Laboratory data

composition, source, exciton binding energy [meV]
"ZnO (P63mc, wurtzite, B valence band exciton)", lab-measured, 57
"GaN (film, A/B free exciton)", lab-measured, 26
GaN (Mott-Wannier exciton), lab-measured, 23
"TmSe0.45Te0.55 (Fm-3m, rocksalt, approximate)", lab-measured, 60
"SiC (P63mc, 4H, approximate value)", lab-measured, 21
"GaN (A exciton, bulk)", lab-measured, 22
Si (2 K), lab-measured, 15
"LiH (from 1s-2s splitting, hydrogen-like formula, 2 K)", lab-measured, 42
"Si (low temperature, accepted value)", lab-measured, 15
"AlN (P63mc, wurtzite, A exciton)", lab-measured, 52
"GaN (F-43m, zincblende)", lab-measured, 26
"CuCl (F-43m, zincblende)", lab-measured, 190
"TlI (Pm-3m, CsCl structure, direct X6+ x X6- exciton, 1s, 4.2 K)", lab-measured, 11
"GaN (P63mc, wurtzite, A exciton, 1.6 K)", lab-measured, 28